When MgO (periclase, macrocrystal, 298.15 K) is measured, the formation enthalpy is -144 kcal/mol.
Researchers measured Co2Al5 (hexagonal) and found that its formation enthalpy is -70 kcal/mol.
Researchers measured TaSi2 (P6222, CrSi2 type, 298 K) and found that its formation enthalpy is -28 kcal/mol.
Researchers measured Cr3Si (298 K) and found that its formation enthalpy is -30 kcal/mol.